{"formula": "Mn7SiO12 (braunite, Mn3+ M2 site, mean of six bonds, for Mn-O)", "source": "measured", "bond length [Å]": 2}
{"formula": "FeB (orthorhombic, for B-B)", "source": "measured", "bond length [Å]": 1.8}
{"formula": "Co(NH3)4(H2O)2TlCl6 (Pa-3, N and O sites statistically mixed, not distinguished, for Co-N)", "source": "measured", "bond length [Å]": 2}
{"formula": "CuSbS2 (wolfsbergite, shortest bond, for Sb-S)", "source": "measured", "bond length [Å]": 2.4}
{"formula": "LiBO2 (I-42d, chalcopyrite, for B-O)", "source": "measured", "bond length [Å]": 1.5}
{"formula": "(NH4)2SO4 (paraelectric, N(1)-H(3), for N-H, 298 K)", "source": "measured", "bond length [Å]": 0.97}
{"formula": "Gd2O3 (Ia-3, Tl2O3 type, for Gd-O)", "source": "measured", "bond length [Å]": 2.3}
{"formula": "AuI (tetragonal, shortest Au-Au contact, not the Au-I bond, for Au-Au)", "source": "measured", "bond length [Å]": 3.1}
{"formula": "LiZn2(BH4)5 (average metal-boron distance, for Zn-B)", "source": "measured", "bond length [Å]": 2.2}
{"formula": "AlMoB (AlMoB type, oC12, for B-B)", "source": "measured", "bond length [Å]": 1.8}
{"formula": "Cd3(P3O9)2(H2O)10 (mean over all PO4 tetrahedra, for P-O)", "source": "measured", "bond length [Å]": 1.5}
{"formula": "CaMgSi2O6 (C2/c, diopside, Ca-O(3) bond, longer pair, for Ca-O)", "source": "measured", "bond length [Å]": 2.7}